{"formula": "MgF2 (at 1150 nm, in the basal plane, 293 K)", "source": "experimental", "refractive index": 1.3727}
{"formula": "ZnTe (at 10600 nm)", "source": "experimental", "refractive index": 2.69}
{"formula": "Cu2(UO2)3(OH)10(H2O)5 (at 589 nm, roubaultite, least principal value)", "source": "experimental", "refractive index": 1.7}
{"formula": "Hg2ClO (at 671 nm, terlinguaite, least principal value)", "source": "experimental", "refractive index": 2.35}
{"formula": "(ZrO2)0.838(Yb2O3)0.162", "source": "experimental", "refractive index": 2.14}
{"formula": "Gd3Sc2Ga3O12 (Ia-3d, at 750 nm, garnet, Cr,Nd-doped)", "source": "experimental", "refractive index": 1.955}
{"formula": "NH4H2PO4 (at 1500 nm, in air, in the basal plane)", "source": "experimental", "refractive index": 1.491}
{"formula": "Mn7(AsO4)2(OH)8 (at 589 nm, allactite, yellow light, middle principal value)", "source": "experimental", "refractive index": 1.786}
{"formula": "TlBr0.457I0.543 (at 643.8 nm, 268 K)", "source": "experimental", "refractive index": 2.572}
{"formula": "ZnS (at 589 nm, α, hexagonal, least principal value)", "source": "experimental", "refractive index": 2.356}
{"formula": "Si2O3 (amorphous, film, at 550 nm, evaporated from SiO in O2, substrate 30 C)", "source": "experimental", "refractive index": 1.55}
{"formula": "HfO2 (film, at 550 nm)", "source": "experimental", "refractive index": 1.95}
{"formula": "(NH4)2(UO2)(NO3)4(H2O)2 (at 589 nm, monoclinic, greatest principal value)", "source": "experimental", "refractive index": 1.639}
{"formula": "CaSO4(H2O)0.5 (at 589 nm, bassanite, least principal value)", "source": "experimental", "refractive index": 1.559}
{"formula": "SrTiO3 (at 470 nm)", "source": "experimental", "refractive index": 2.5106}
{"formula": "CuGaSe2 (film, at 2480 nm)", "source": "experimental", "refractive index": 2.5}
{"formula": "TeO2 (P41212, at 632.8 nm, paratellurite, in the basal plane)", "source": "experimental", "refractive index": 2.2597}
{"formula": "(Pt(NH3)4)(Pt(NO2)2Br2) (isomer with NO2 trans to NO2, least principal value)", "source": "experimental", "refractive index": 1.726}
{"formula": "Na3AlF6 (at 589 nm, cryolite, monoclinic, least principal value)", "source": "experimental", "refractive index": 1.338}
{"formula": "LiNaZrSi6O15 (at 589 nm, zektzerite, natural crystal with some Ti and Hf, least principal value)", "source": "experimental", "refractive index": 1.582}
{"formula": "Na2SiO3 (at 589 nm, greatest principal value)", "source": "experimental", "refractive index": 1.527}
{"formula": "V2O5 (at 589 nm, greatest principal value)", "source": "experimental", "refractive index": 2.89}
{"formula": "Al2SiO5 (Pnma, at 589 nm, sillimanite, least principal value)", "source": "experimental", "refractive index": 1.66}
{"formula": "Ca2Co(AsO4)2(H2O)2 (at 589 nm, β-roselite, greatest principal value)", "source": "experimental", "refractive index": 1.756}